Reported measurements

## Li2O
Experimental results
cohesive energy: 4.01 eV per atom

## C (graphite)
Experimental results
cohesive energy: 7.36 eV per atom

## Sn (Fd-3m, gray tin)
Experimental results
cohesive energy: 3.12 eV per atom

## Mg
Experimental results
cohesive energy: 1.53 eV per atom